W3Re is a metallic conductor, and has no bandgap.

Zr5Re24 has a bandgap of 0 eV. It is a metal.

Mo3Re has no bandgap: it is a metal.

What is the bandgap of VRe3? It has none, as it is a metal.